Measured properties

| formula | transverse speed of sound [km/s], experimental |
|---|---|
| Si (along [100], 298 K) | 5.8 |
| BaTiO3 (sample density 5.5 g/cm3, 293 K) | 3 |